Measured properties

Measurements on La4CoS7 (P63, hexagonal) yield a unit cell of a = 10.29 Å, c = 5.75 Å.
By experiment, one obtains for NdBa2Cu3O6.75 (powder, 293 K) a unit cell of a = 3.89 Å, b = 3.89 Å.
Measurements on SmAlO3 (powder, tetragonal) yield a unit cell of a = 5.29 Å, c = 7.49 Å.
By experiment, one obtains for K0.5Bi0.5MoO4 (I41/a, scheelite) a unit cell of a = 5.38 Å, c = 11.92 Å.
Measurements on Mn81.5Si18.5 (υ) yield a unit cell of a = 16.99 Å, b = 28.63 Å, c = 4.66 Å.
By experiment, one obtains for MoS2 (hexagonal) a unit cell of a = 3.16 Å, c = 12.29 Å.
By experiment, one obtains for SiO2 (α-quartz) a unit cell of a = 4.91 Å, c = 5.4 Å.
Measurements on EuNiO3 (GdFeO3 type, Pbnm setting) yield a unit cell of a = 5.29 Å, b = 5.47 Å, c = 7.54 Å.
By experiment, one obtains for (NH4)2(MoO2)P2O7 a unit cell of a = 13.98 Å, b = 8.3 Å, c = 15.81 Å.
By experiment, one obtains for NiCl2 (R-3m, CdCl2 type) a unit cell of c = 17.34 Å.
Measurements on As2S3 (orpiment) yield a unit cell of a = 11.46 Å, b = 9.56 Å.
By experiment, one obtains for MgF2 (P42/mnm, rutile) a unit cell of a = 4.62 Å, c = 3.05 Å.
By experiment, one obtains for Ga7Sb7Te8Cl26 (triclinic, 123 K) a unit cell of a = 10.76 Å, b = 15.6 Å, c = 18.86 Å.
By experiment, one obtains for Ti0.95Mo0.05 (P6/mmm, ω, after quenching and high-pressure soaking; composition approximate) a unit cell of a = 4.6 Å, c = 2.82 Å.
By experiment, one obtains for YBaCo2O5.52 (polycrystal, layered perovskite, tetragonal, Pechini, EDTA) a unit cell of a = 3.86 Å, c = 7.46 Å.
By experiment, one obtains for AlVO3 (Fd-3m) a unit cell of a = 8.42 Å.
Measurements on Cu7.07Ni4Sn12S32 (cubic) yield a unit cell of a = 10.3 Å.
By experiment, one obtains for Bi2Te1.53S1.47 (R-3m, 200 K) a unit cell of a = 4.19 Å, c = 29.45 Å.
By experiment, one obtains for In3Sn (A6) a unit cell of a = 3.46 Å, c = 4.39 Å.
Measurements on CaNi5H5.166 (powder, γ) yield a unit cell of a = 9.28 Å, b = 5.28 Å, c = 8.1 Å.
By experiment, one obtains for LuRu3B2 (P6/mmm, hexagonal CeCo3B2 type) a unit cell of a = 5.44 Å.
By experiment, one obtains for NaFeF3 (orthorhombic perovskite, Pnma) a unit cell of a = 5.66 Å, b = 7.88 Å, c = 5.48 Å.
Measurements on La2CuO4 (orthorhombic, distorted K2NiF4 type, reported as Abma, a < b) yield a unit cell of c = 13.17 Å.
By experiment, one obtains for Na2SO4 (trigonal, high-temperature phase, stable above 241 C) a unit cell of a = 5.4 Å, c = 7.27 Å.